Values from experiment

Measurements on Mg(ClO3)2(H2O)6 (298 K) yield a density of 1.8 g/cm³.

By experiment, one obtains for P4S7 a density of 2.2 g/cm³.

By experiment, one obtains for Rb2CO3 a density of 3.468 g/cm³.

Measurements on Yb (given as specific gravity, 298 K) yield a density of 6.972 g/cm³.